Experimental results

| compound | unit cell, measured |
|---|---|
| CaNi(AsO4)(OH) (nickelaustinite, natural, contains some Cu, Zn, Fe, Mg, Co) | a = 7.455 Å, b = 8.955 Å, c = 5.916 Å |
| Gd2(SO4)3(H2O)8 (monoclinic) | a = 13.55 Å, b = 6.76 Å, c = 18.31 Å |
| Dy0.4Ho0.6Al2 | a = 7.82 Å |
| LaCo5 (P6/mmm, CaCu5 type) | c = 3.97 Å |
| VO2 (monoclinic) | a = 5.743 Å, b = 4.517 Å, c = 5.375 Å |
| PuAl4 (UAl4 type) | a = 4.41 Å |
| MoC (η, hexagonal) | a = 3.006 Å, c = 14.608 Å |
| NbH0.1 (body-centred cubic) | a = 3.327 Å |
| Cu2FeSn3S8 (I41/a, rhodostannite) | a = 7.305 Å, c = 10.33 Å |
| AgAuCl4 | a = 13.223 Å, b = 4.101 Å, c = 13.089 Å |
| Co5U (R-3m, powder, 9-layer derivative of CaCu5 type, 293 K) | a = 4.8 Å, c = 36.43 Å |
| K2Hg3Ge2S8 (β, monoclinic) | a = 9.595 Å, b = 8.361 Å, c = 9.664 Å |